Experiments find that Ga7Rb (incongruent) has a melting point of 354 °C.
Experiment gives SiH3Cl a melting point of -118.1 °C.